Laboratory data

compound & method & formation enthalpy [kJ/mol] \\
\hline
CaAl2Si2O8 (anorthite, from the elements, adjusted for consistency with phase equilibria, 298 K) & experiment & -4228.7 \\
Ca2Al4Si8O24(H2O)7 (leonhardite, 298.15 K) & experiment & -14246 \\
Ta2C (hexagonal, 298 K) & experiment & -202.9 \\
Pb(OH)2 (298.15 K) & experiment & -516.01 \\
BiCl3 (298 K) & experiment & -379 \\
Al2O3 & experiment & -1675 \\
Nb2N (298 K) & experiment & -246.9 \\
CrCl2 (standard enthalpy) & experiment & -395 \\
FeS & experiment & -100 \\
Ag7TlS4 (298 K) & experiment & -184 \\
PbO (α, red, tetragonal, 298.15 K) & experiment & -218.99 \\
As2S3 (monoclinic, 298.15 K) & experiment & -96 \\
NaI (298 K) & experiment & -287.9 \\
YbCl3 & experiment & -960 \\
CdCO3 & experiment & -750.6 \\
AlN (hexagonal) & experiment & -335 \\